- MgCO3 (magnesite, 298 K): elastic constant C33 (experimental) 156 GPa
- GaN: elastic constant C33 (experimental) 398 GPa
- Al2O3 (trigonal): elastic constant C33 (experimental) 501 GPa
- Mg: elastic constant C33 (experimental) 66 GPa
- Be (P63/mmc, hcp α, 99.1% pure, 298 K): elastic constant C33 (experimental) 354 GPa
- MgSiO3 (enstatite (orthorhombic pyroxene), 298 K): elastic constant C33 (experimental) 214 GPa
- ZnO: elastic constant C33 (experimental) 211 GPa
- SiO2 (quartz, constant electric field): elastic constant C33 (experimental) 107 GPa
- KAl3Si3O10(OH)2 (muscovite): elastic constant C33 (experimental) 55 GPa
- H2O (hexagonal ice, 250 K): elastic constant C33 (experimental) 15 GPa
- Pb5(SiO4)(VO4)2 (hexagonal, 293 K): elastic constant C33 (experimental) 92 GPa
- Nd (hexagonal, 298 K): elastic constant C33 (experimental) 61 GPa
- CdS (hexagonal, class 6mm): elastic constant C33 (experimental) 94 GPa
- MnF2 (100 K): elastic constant C33 (experimental) 172 GPa
- LiIO3 (α, hexagonal): elastic constant C33 (experimental) 56 GPa
- Na2SO4 (thenardite, 298 K): elastic constant C33 (experimental) 67 GPa